Values from experiment

In the laboratory, Ag (lattice self-diffusion, for Ag) shows an activation energy of diffusion of 1.9 eV.

In the laboratory, Si (for Tl, 1373 to 1623 K) shows an activation energy of diffusion of 3.9 eV.

According to lab measurements, SiO2 (amorphous, film, oxygen ambient, for As) has an activation energy of diffusion of 4.7 eV.

According to lab measurements, Si3N4 (amorphous, for N) has an activation energy of diffusion of 3.6 eV.